When Ru (280 K) is measured, the thermal conductivity is 110 W/(m K).
Researchers measured Ag (bulk) and found that its thermal conductivity is 429 W/(m K).
Researchers measured Y2.97Nd0.03Al5O12 (ceramic, 1.0 at% Nd-doped YAG, transparent ceramic) and found that its thermal conductivity is 9.7 W/(m K).
Researchers measured Cu (673 K) and found that its thermal conductivity is 366 W/(m K).
Researchers measured C (polycrystal, graphite, compression-annealed pyrolytic graphite, approximate value, in the basal plane, 1300 K) and found that its thermal conductivity is 350 W/(m K).
When La2Zr2O7 (Fd-3m, pyrochlore, 1473 K) is measured, the thermal conductivity is 1.56 W/(m K).
Researchers measured LaF3 (along c) and found that its thermal conductivity is 5.1 W/(m K).
Researchers measured AlN and found that its thermal conductivity is 290 W/(m K).
When NaCl (300 K) is measured, the thermal conductivity is 7.4 W/(m K).
Researchers measured Al (EC grade conductor aluminum, 293 K) and found that its thermal conductivity is 243 W/(m K).
Researchers measured Pt (commercially pure, annealed) and found that its thermal conductivity is 69.1 W/(m K).
When Bi (250 K) is measured, the thermal conductivity is 8.6 W/(m K).
Researchers measured UO2 (ceramic, approximate, 673 K) and found that its thermal conductivity is 5.5 W/(m K).
Researchers measured Al2O3 (sapphire, 500 K) and found that its thermal conductivity is 24 W/(m K).
When NaBr (polycrystal, pressed at 8000 atm, 273 K) is measured, the thermal conductivity is 2.5 W/(m K).
When Al2O3 (α, 298 K) is measured, the thermal conductivity is 30 W/(m K).
When Cu (99.9% Cu, 373.15 K) is measured, the thermal conductivity is 377 W/(m K).
When Si3N4 (ceramic, commercial substrate, likely contains sintering aids, 298 K) is measured, the thermal conductivity is 85 W/(m K).
When Bi0.5Sb1.5Te3 (total, nanostructured bulk, 473 K) is measured, the thermal conductivity is 1.1 W/(m K).
Researchers measured SrHfO3 (ceramic, orthorhombic perovskite, corrected to 100% density, 298 K) and found that its thermal conductivity is 5.2 W/(m K).
Researchers measured CeB6 (9 K) and found that its thermal conductivity is 1 W/(m K).
Researchers measured TiO2 (approximate value) and found that its thermal conductivity is 9 W/(m K).
Researchers measured Co (600 K) and found that its thermal conductivity is 67.5 W/(m K).
When Ag (smoothed by polynomial fit in temperature, 1200 K) is measured, the thermal conductivity is 359.66 W/(m K).